As measured, SiC (hexagonal (α)) is found to have a static permittivity of 10.